{"formula": "Pb2V2O7 (P21/c, chervetite, measured specific gravity)", "source": "experimental", "density [g/cm³]": 6.3}
{"formula": "ZnCO3", "source": "experimental", "density [g/cm³]": 4.4}
{"formula": "CaSiO3 (P-1, wollastonite, triclinic, specific gravity)", "source": "experimental", "density [g/cm³]": 2.8}
{"formula": "PbCO3 (Pnma, cerussite, listed as specific gravity)", "source": "experimental", "density [g/cm³]": 6.6}
{"formula": "Xe (solid)", "source": "experimental", "density [g/cm³]": 3.8}
{"formula": "Ca5Si5O15(H2O) (xonotlite)", "source": "experimental", "density [g/cm³]": 2.7}
{"formula": "Hf4Al3", "source": "experimental", "density [g/cm³]": 9.8}
{"formula": "BiOCl (P4/nmm, tetragonal, E0_1 type)", "source": "experimental", "density [g/cm³]": 7.7}
{"formula": "MgO", "source": "experimental", "density [g/cm³]": 3.6}
{"formula": "SiO2 (low cristobalite (tetragonal), 293 K)", "source": "experimental", "density [g/cm³]": 2.3}
{"formula": "RbPb2Cl5 (P21/c, monoclinic)", "source": "experimental", "density [g/cm³]": 5}
{"formula": "(ZrO2)0.8893(Yb2O3)0.1107", "source": "experimental", "density [g/cm³]": 6.8}